Laboratory data

CrSi2 (300 K) by measurement -> thermal conductivity 10.9 W/(m K)
TiN (approximate value, 1973 K) by measurement -> thermal conductivity 69 W/(m K)
Nb (400 K) by measurement -> thermal conductivity 55.4 W/(m K)
VN (zero porosity, 293 K) by measurement -> thermal conductivity 11.3 W/(m K)
Al2O3 (ceramic, 99% alumina, typical value) by measurement -> thermal conductivity 20 W/(m K)
RhSb3 (Im-3, skutterudite, 300 K) by measurement -> thermal conductivity 10 W/(m K)
SiO2 (amorphous, fused silica, 298 K) by measurement -> thermal conductivity 1.47 W/(m K)
Ta4AlC3 (413 MAX phase, 298 K) by measurement -> thermal conductivity 38.4 W/(m K)
LiLuF4 (along c, 298 K) by measurement -> thermal conductivity 6.3 W/(m K)
C (Fd-3m, diamond, type Ib, 100-1000 ppm dispersed N, with catalyst metal impurities) by measurement -> thermal conductivity 900 W/(m K)
Cu0.581Ni0.419 (constantan, nominal 60Cu-40Ni by weight, 373 K) by measurement -> thermal conductivity 26.7 W/(m K)
Ho (along c, 80 K) by measurement -> thermal conductivity 17 W/(m K)
Al2O3 (ceramic, alumina, 1000 K) by measurement -> thermal conductivity 7.6 W/(m K)
Sb (573 K) by measurement -> thermal conductivity 19 W/(m K)
H2 (solid, solid, para with 0.5% ortho, 10 K) by measurement -> thermal conductivity 3 W/(m K)
Cd (273 K) by measurement -> thermal conductivity 97.41 W/(m K)